Values from experiment

composition	formation enthalpy (lab-measured) [kJ/mol]
MoOCl4 (298 K)	-662
MgSO4(H2O)6 (C2/c, hexahydrite, 298 K)	-3087
CrO3 (orthorhombic, 298 K)	-579.9
Bi2Te3 (R-3m, 298 K)	-77.4
GeO2	-539.2
CdSeO3 (298.15 K)	-576
LiOH (tetragonal, 298 K)	-484.9
PbSO4 (298 K)	-920